Experimental results

Pu2CoGa8 (P4/mmm, Ho2CoGa8 type) | measured | unit cell a = 4.269 Å, c = 11.063 Å
UO4(H2O)4 (studtite) | measured | unit cell a = 11.85 Å
Mg7SiB2N8 (orthorhombic high-pressure modification) | measured | unit cell a = 5.38 Å, b = 3.155 Å, c = 11.252 Å
Mn2GeS4 (orthorhombic) | measured | unit cell c = 6.033 Å
Cu2MnGeS4 (orthorhombic) | measured | unit cell c = 6.238 Å
LiFePO4 (powder, olivine, regenerated, 0.5246% Al impurity) | measured | unit cell a = 10.33 Å, b = 6.008 Å, c = 4.692 Å
Na3CaB5O10 | measured | unit cell a = 7.44 Å, b = 9.753 Å, c = 12.929 Å
NaCuF3 (powder, monoclinic distorted perovskite, 298 K) | measured | unit cell b = 11.37 Å, c = 7.52 Å
Li4GeO4 (monoclinic, alternative monoclinic cell to orthorhombic Bmmb, Z = 2) | measured | unit cell a = 5.35 Å, b = 6.05 Å, c = 5.35 Å
LiZn(H2O)2(BP2O8)(H2O) (hexagonal) | measured | unit cell c = 15.667 Å
PdTe (P63/mmc, NiAs type) | measured | unit cell a = 4.13 Å, c = 5.66 Å
U4Mo5Si3 (P63/mmc, MgZn2 type) | measured | unit cell a = 5.37 Å, c = 8.582 Å
Ca2Fe5(Si8O22)(OH)2 (ferrotremolite, tremolite type) | measured | unit cell a = 9.97 Å, b = 18.34 Å, c = 5.3 Å
MnBi (NiAs type) | measured | unit cell a = 4.27 Å, c = 6.15 Å
Gd2O2S (P-3m1, hexagonal La2O3 type) | measured | unit cell a = 3.851 Å, c = 6.667 Å
Ce2Zr2.7Ba0.1Nb0.2(MoO4)9 (R-3c, ceramic, trigonal, 298 K) | measured | unit cell a = 9.845 Å, c = 58.955 Å
Pu (α, monoclinic, 294 K) | measured | unit cell a = 10.973 Å, b = 4.824 Å
LiN3 (monoclinic) | measured | unit cell a = 5.627 Å, b = 3.319 Å, c = 4.979 Å
Xe (fcc, 50 K) | measured | unit cell a = 6.166 Å
Ag2Te (I, cubic) | measured | unit cell a = 5.29 Å
Eu2Si2O7 (F-type (triclinic)) | measured | unit cell a = 8.517 Å, b = 12.848 Å, c = 5.385 Å
BaCdVF7 (BaMnGaF7 type) | measured | unit cell a = 13.853 Å, b = 5.4 Å, c = 15.043 Å
AlO(OH) (boehmite) | measured | unit cell a = 2.859 Å
Ca11(SiO4)4O2S (jasmundite, tetragonal) | measured | unit cell a = 10.461 Å, c = 8.813 Å